Laboratory data

## AgSbTe2 (composition also given as Ag19Sb29Te52, 298 K)
Experimental results
unit cell: a = 6.078 Å

## Sm3Fe0.5SnS7 (hexagonal)
Experimental results
unit cell: a = 9.822 Å, c = 6.13 Å

## Pu5Ir3 (I4/mcm, W5Si3 type)
Experimental results
unit cell: a = 11.044 Å, c = 5.612 Å

## KAl2AlSi3O10(OH)2 (muscovite, monoclinic)
Experimental results
unit cell: a = 5.203 Å, b = 8.995 Å, c = 20.03 Å